Bi2Se2Te (skippenite) was studied experimentally, and its unit cell equals a = 4.18 Å, c = 29.12 Å.
Ca33.12Na4.02(Al20.53Fe2.21Si1.37)O72 (orthorhombic) was studied experimentally, and its unit cell equals a = 10.88 Å, b = 10.84 Å, c = 15.16 Å.